Experimental results

| composition | unit cell, measured |
|---|---|
| Al2SiO5 (sillimanite) | a = 7.48 Å, b = 7.67 Å, c = 5.77 Å |